Laboratory data

Task: give the experimental result for Cu (derived from single-crystal elastic compliances, along [111]).
Answer: Young's modulus 191.1 GPa

Task: give the experimental result for Tl.
Answer: Young's modulus 7.8 GPa

Task: give the experimental result for ZnS (F-43m, zinc blende).
Answer: Young's modulus 74.5 GPa

Task: give the experimental result for Gd2O3 (porosity 3.47%, 673 K).
Answer: Young's modulus 135 GPa